{"formula": "Mg3(BO3)2 (at 589 nm, kotoite, artificial crystal, least principal value)", "source": "experimental", "refractive index": 1.7}